By experiment, one obtains for V24Re76 (sigma) a superconducting temperature of 4.52 K.
Measurements on ErRh4B4 (reentrant, normal again below 0.93 K) yield a superconducting temperature of 9 K.
By experiment, one obtains for Ga (film, depends on film formation temperature) a superconducting temperature of 7.2 K.
Measurements on Nb3P yield a superconducting temperature of 1.83 K.
Measurements on Nb0.01V0.5Ti0.49 (Im-3m, β (bcc)) yield a superconducting temperature of 7.5 K.
Measurements on DyBa2Cu3O7 (onset; nominal O7) yield a superconducting temperature of 93 K.
By experiment, one obtains for UPt3 (hexagonal) a superconducting temperature of 0.52 K.
Measurements on La1.85Sr0.15CuO4 (approximate maximum, optimum doping) yield a superconducting temperature of 40 K.
Measurements on W (film, highest value, enhanced by optimised thin-film deposition) yield a superconducting temperature of 4.1 K.
By experiment, one obtains for CuRh2S4 (Fd-3m, spinel) a superconducting temperature of 4.35 K.
By experiment, one obtains for NbN0.88O0.08 (cubic NbN III) a superconducting temperature of 9.9 K.
Measurements on Bi2Sr2CaCu2O8 (Bi2212, approximate, typical of the phase) yield a superconducting temperature of 85 K.
By experiment, one obtains for Mo6Se8 (approximate value) a superconducting temperature of 6 K.
By experiment, one obtains for HgBa2CuO4 (powder, Hg-1201, oxygen excess delta) a superconducting temperature of 93 K.
By experiment, one obtains for YBa2Cu3O7 (optimal oxygen content, O7-delta, about 0.2 holes per planar Cu) a superconducting temperature of 92 K.
By experiment, one obtains for Nb0.8W0.2 a superconducting temperature of 4.7 K.
Measurements on N0.93Nb yield a superconducting temperature of 15.85 K.
By experiment, one obtains for La1.6Sr0.2Eu0.2CuO4 (tetragonal, resistive midpoint) a superconducting temperature of 21 K.
Measurements on Al (film, 20 nm disordered film, evaporated on quartz at 4 K, not annealed) yield a superconducting temperature of 2.59 K.
By experiment, one obtains for HgBa2Ca2Cu3O8 (approximate, highest value) a superconducting temperature of 135 K.
By experiment, one obtains for Ti55Nb30Si15 (amorphous) a superconducting temperature of 4.9 K.
By experiment, one obtains for SmO0.74F0.26FeAs (1111) a superconducting temperature of 58.1 K.
By experiment, one obtains for Hg0.78Re0.22Sr2Nd0.59Ca0.41Cu2O6.88 (approximate; vacuum annealed, nominal Hg0.8Re0.2 and Ca 0.4, optimal doping) a superconducting temperature of 100 K.
By experiment, one obtains for Pb0.5Cu0.5SrLaCuO5 (P4/mmm, ceramic, (Pb/Cu)-1201, Meissner onset, annealed in nitrogen at 500 or 650 C, nominal Pb0.6Cu0.5) a superconducting temperature of 36 K.